By experiment, one obtains for Ag2GeS3 (orthorhombic) a unit cell of b = 7.075 Å.

Measurements on Mg3La (Fm-3m, DO3) yield a unit cell of a = 7.49 Å.

Measurements on Fe0.968Mn0.032Sb2 (powder, marcasite, 298 K) yield a unit cell of a = 5.836 Å, b = 6.543 Å, c = 3.202 Å.

Measurements on LiLu(SO4)2 (β, 298 K) yield a unit cell of a = 12.575 Å, b = 9.051 Å, c = 9.138 Å.

Measurements on (Hg0.6Tl0.4)2Ba2Ca2Cu3O10 (I4/mmm) yield a unit cell of a = 3.84 Å, c = 35.69 Å.

By experiment, one obtains for Ti0.834Nb0.145Al0.021N (film, arc-deposited coating under residual compressive stress, 298 K) a unit cell of a = 4.309 Å.

Measurements on Cu1.70Cd0.05Te (primitive cubic, high-temperature phase, formed at 528 C, 801 K) yield a unit cell of a = 6.092 Å.

By experiment, one obtains for Cu2ZnGeS4 (I-42m, stannite, 300 K) a unit cell of a = 5.342 Å, c = 10.513 Å.